Experimental results

By experiment, one obtains for Cu (at high bubble-equilibration temperature, uncertainty 300) a mean surface energy of 1.67 J/m².
Measurements on Cd (563 to 573 K) yield a mean surface energy of 0.675 J/m².
By experiment, one obtains for Al (623 K) a mean surface energy of 1.01 J/m².
By experiment, one obtains for Cu0.9974Sb0.0026 (1223 K) a mean surface energy of 0.98 J/m².
Measurements on Sn (in vacuum, 490 K) yield a mean surface energy of 0.673 J/m².
By experiment, one obtains for Na (bcc) a mean surface energy of 0.22 J/m².
Measurements on Sn (at melting point, in vacuum) yield a mean surface energy of 0.673 J/m².
By experiment, one obtains for Sn (high temperature, printed temperature unit doubtful) a mean surface energy of 0.685 J/m².
Measurements on Tl (553 K) yield a mean surface energy of 0.56 J/m².
Measurements on Al2O3 (indirect determination, uncertain by up to 50%, 2123 K) yield a mean surface energy of 0.905 J/m².
By experiment, one obtains for Au a mean surface energy of 1.3 J/m².
Measurements on Fe (1373 K) yield a mean surface energy of 1.99 J/m².